Reported measurements

| composition | linear thermal expansion coefficient [10⁻⁶/K], lab-measured |
|---|---|
| C (Fd-3m, diamond, 193 K) | 0.4 |
| Ti (P63/mmc, α, in the basal plane, 293 to 673 K) | 10.2 |
| Pu (polycrystal, approximate, 293 K) | 50 |
| KCl (Fm-3m, rocksalt, 172 K) | 32 |